Measured properties

Experiments find that Ga0.47In0.53As (with InP) has a size of the valence band offset of 0.39 eV.

Experiment gives AlN (P63mc, wurtzite, corrected for strain-induced piezoelectric fields, with GaN, GaN's edge is higher) a size of the valence band offset of 0.7 eV.

Experiments find that Ge (n-Ge/p-GaAs heterojunction, with GaAs, Ge's edge is higher, 77 K) has a size of the valence band offset of 0.6 eV.

Experiment gives Ge (with AlAs, Ge's edge is higher) a size of the valence band offset of 0.95 eV.

Experiments find that Al2O3 (ALD Al2O3, with Al0.25Ga0.75N, Al0.25Ga0.75N's edge is higher) has a size of the valence band offset of 1.2 eV.

Experiments find that CdSe (amorphous Ge on cleaved CdSe, with Ge, Ge's edge is higher) has a size of the valence band offset of 1.3 eV.

Experiment gives Gd2O3 (film, oxide grown by MBE, with GaAs, GaAs's edge is higher) a size of the valence band offset of 2.9 eV.

Experiment gives GaAs ((110) face, GaAs grown on AlAs, approximate, with AlAs) a size of the valence band offset of 0.4 eV.

Experiment gives InN (with AlN, along [0001]) a size of the valence band offset of 1.7 eV.

Experiment gives Si (barrier for hole injection into gate oxide, with SiO2, Si's edge is higher) a size of the valence band offset of 4.7 eV.

Experiments find that AlAs (average over several interfaces, amorphous or crystalline Ge, with Ge, Ge's edge is higher) has a size of the valence band offset of 0.86 eV.

Experiment gives HfO2 (film, oxidised Hf film, with GaN, GaN's edge is higher) a size of the valence band offset of 0.3 eV.

Experiments find that SiO2 (amorphous, film, (100) face, ultraclean thermal oxide on Si(100), with Si) has a size of the valence band offset of 4.5 eV.

Experiment gives ZnSe ((100) face, crystalline ZnSe on GaAs(100), with GaAs, GaAs's edge is higher) a size of the valence band offset of 1.2 eV.

Experiment gives Si3N4 ((0001) face, type II alignment, on GaN (0001), with GaN, Si3N4's edge is higher) a size of the valence band offset of 0.4 eV.

Experiment gives ZrO2 (film, with Si, Si's edge is higher) a size of the valence band offset of 3 eV.

Experiments find that ZnO (film, with GaAs) has a size of the valence band offset of 2.4 eV.

Experiment gives CdTe (amorphous Ge on cleaved CdTe, with Ge, Ge's edge is higher) a size of the valence band offset of 0.85 eV.

Experiment gives ZnO (film, wurtzite, on 6H-SiC, type-II, with SiC) a size of the valence band offset of 1.4 eV.

Experiments find that PbTe ((100) face, amorphous Ge on PbTe(100), with Ge, Ge's edge is higher) has a size of the valence band offset of 0.35 eV.

Experiments find that CdSe (with Ge) has a size of the valence band offset of 1.3 eV.